Researchers measured Hg0.79Cd0.21Te (film, acceptor, As 1e16 cm-3, from fit to Hall data, for As) and found that its defect level above the valence band is 7 meV.
When Si (substitutional acceptor, 0/-, for In) is measured, the defect level above the valence band is 155 meV.
Researchers measured AlN (acceptor, Mg concentration 2e19 cm-3, for Mg) and found that its defect level above the valence band is 630 meV.
When GaN (acceptor, for Mg) is measured, the defect level above the valence band is 240 meV.